When CdSnAs2 (I-42d, chalcopyrite) is measured, the microindentation hardness is 3.45 GPa.
When AlN (P63mc, wurtzite) is measured, the microindentation hardness is 12 GPa.